Reported measurements

| composition | band gap [eV], measured |
|---|---|
| In0.91Al0.09N (P63mc, film, wurtzite, zero-density gap, corrected for Burstein-Moss shift and renormalization, spectroscopic ellipsometry, 298 K) | 0.88 |
| Tl4SnS4 (monoclinic) | 1.31 |
| AgSbO3 | 2.3 |
| (In0.42Ga0.58)2O3 (film) | 4.35 |
| ZrO2 | 5.34 |
| BN (F-43m, zincblende, indirect, soft X-ray emission) | 6.2 |
| Mg2Sn (Fm-3m, antifluorite, 0 K) | 0.33 |
| Pb0.96Mn0.04Se (Fm-3m, NaCl type, direct, approximate, optical absorption, 300 K) | 0.4 |